Measurements on As38.7Se61.3 (amorphous, infrared-transmitting glass) yield a refractive index of 2.8. By experiment, one obtains for BaF2 (nominal value for 0.25-13 um passband) a refractive index of 1.4. Measurements on Nb2O5 (film, at 430 nm) yield a refractive index of 2.5. Measurements on SiO2 (at 200 nm, quartz, in the basal plane) yield a refractive index of 1.6. By experiment, one obtains for ZnMn2O4 (at 589 nm, hetaerolite, along c) a refractive index of 2.1. Measurements on As33Se67 (amorphous, film, at 1550 nm) yield a refractive index of 2.6. Measurements on FeCl2(H2O)2 (at 589 nm, middle principal value) yield a refractive index of 1.6. By experiment, one obtains for LiKSO4 (at 486 nm, in the basal plane) a refractive index of 1.5. By experiment, one obtains for Al2O3 (at 589 nm, trigonal, greatest principal value) a refractive index of 1.8. Measurements on PbO (at 589 nm, orthorhombic, greatest principal value) yield a refractive index of 2.7. By experiment, one obtains for InAs (F-43m, zincblende, wavelength between 540 and 590 nm) a refractive index of 4.6. By experiment, one obtains for LiCaAlF6 (P-31c, Cr3+-doped laser crystal, in the basal plane) a refractive index of 1.4.